formula & method & thermal conductivity [W/(m K)] \\
\hline
Au0.504Ag0.496 (approximate, alloy composition given in wt%, 77 K) & experiment & 24 \\
TiO2 (polycrystal, 400 K) & experiment & 6.92 \\
KCl (at 0 or 20 C, 293 K) & experiment & 7.1 \\
Ti0.95Hf0.05NiSn (F-43m, half-Heusler, as cast, total, 298 K) & experiment & 5.3 \\